Values from experiment

composition & method & unit cell \\
\hline
LaMnO3.127 (orthorhombic, GdFeO3 type, Pnma setting, 25.4% Mn4+) & experiment & a = 5.53 Å, b = 7.79 Å \\
Cs2MnCl4 (I4/mmm, powder, α, K2NiF4 type) & experiment & a = 5.14 Å \\
CaSi (TlI type, Amma setting) & experiment & a = 3.92 Å, b = 4.6 Å, c = 10.81 Å \\
FeTe2 (marcasite type (C18)) & experiment & a = 3.86 Å, c = 6.27 Å \\